Values from experiment

## SiC (P63mc, 6H, maximum, above 2500 C, for Ta)
Measured results
solid solubility: 2e+17 per cm³

## Ge (maximum, for Fe)
Measured results
solid solubility: 1.3e+15 per cm³

## SiC (P63mc, (0001) face, 6H, silicon face, for N, 2073 K)
Measured results
solid solubility: 4e+20 per cm³

## CdTe (for Fe, 1223 K)
Measured results
solid solubility: 4e+19 per cm³

## Si (maximum equilibrium (retrograde) solubility, for Sn)
Measured results
solid solubility: 4.5e+19 per cm³

## Si (for Sb, 1339 K)
Measured results
solid solubility: 3.1e+19 per cm³

## Si (total As, exceeds electrically active concentration; read from graph, for As, 1173 K)
Measured results
solid solubility: 1.12e+21 per cm³

## SiC (maximum, at high growth temperature, for Li)
Measured results
solid solubility: 1.8e+18 per cm³

## Si (for Mn, 1373 K)
Measured results
solid solubility: 3e+15 per cm³

## Si (maximum, for Sb, 1573 K)
Measured results
solid solubility: 6e+19 per cm³

## InAs (co-doped, Zn/S = 1:1, for Zn+S, 1173 K)
Measured results
solid solubility: 2.2e+21 per cm³

## Si (for O, 1673 K)
Measured results
solid solubility: 2e+18 per cm³

## SiC (P63mc, 6H, at above 2500 C, for Ga)
Measured results
solid solubility: 2.8e+19 per cm³

## SiC (P63mc, 6H, maximum, above 2500 C, for Au)
Measured results
solid solubility: 1e+17 per cm³

## SiC ((000-1) face, for B, 2573 K)
Measured results
solid solubility: 2.5e+20 per cm³

## CdTe (maximum, at maximum Cd pressure, for In, 1173 K)
Measured results
solid solubility: 1.6e+19 per cm³

## SiC (maximum, for V)
Measured results
solid solubility: 3e+17 per cm³

## InP (for Fe, 1213 K)
Measured results
solid solubility: 2e+18 per cm³

## Si (solubility limit in solid, depends on growth rate, for N)
Measured results
solid solubility: 4.5e+15 per cm³

## SiC (P63mc, (0001) face, 6H, silicon face, for Ga, 2273 K)
Measured results
solid solubility: 1.7e+19 per cm³

## Ge (maximum, for In, 1073 K)
Measured results
solid solubility: 4e+18 per cm³

## Si (some tabulated values extrapolated from lower temperatures, for Al, 1473 K)
Measured results
solid solubility: 2e+19 per cm³

## Si (for Ag, 1573 K)
Measured results
solid solubility: 1e+16 per cm³

## Ge (maximum, for Ga)
Measured results
solid solubility: 4.9e+20 per cm³

## SiC (maximum, at high growth temperature, for Al)
Measured results
solid solubility: 2e+21 per cm³

## Si (at high temperature near the melting point, for B)
Measured results
solid solubility: 1e+21 per cm³

## InAs (co-doping, Zn/Se = 1:3, for Zn + Se, 1173 K)
Measured results
solid solubility: 1.12e+21 per cm³